Values from experiment

## SrLaGa3O7 (microwave frequency, along c, 300 K)
Lab-measured results
static permittivity: 8.88

## AlN (P63mc, wurtzite, approximate)
Lab-measured results
static permittivity: 8.5

## CaLa4Ti4O15 (ceramic, at microwave frequencies)
Lab-measured results
static permittivity: 41.1

## Ba0.54Sr0.46Nb2O6 (doped with 0.5 wt% Tm2O3, along c, 298 K)
Lab-measured results
static permittivity: 670

## Pb0.98Sr0.02ZrO3 (ceramic)
Lab-measured results
static permittivity: 103

## KH2AsO4 (unclamped (constant stress), in the basal plane)
Lab-measured results
static permittivity: 54

## La0.48Ca0.52Co0.24Ti0.76O3 (ceramic, microwave frequency)
Lab-measured results
static permittivity: 45

## Hf6Si29O65 (film, approximate, 5 nm film on n+-Si, annealed 450 C in forming gas)
Lab-measured results
static permittivity: 11

## Ta2O5 (amorphous, film, film 0.05 um thick, 298 K)
Lab-measured results
static permittivity: 23

## BN (hexagonal, pyrolytic, at 4.8 GHz, in the basal plane, 1573 K)
Lab-measured results
static permittivity: 5.215

## Zr0.8Sn0.2TiO4 (ceramic, at 10 GHz)
Lab-measured results
static permittivity: 40

## Mg2Al4Si5O18 (cordierite, orthorhombic)
Lab-measured results
static permittivity: 5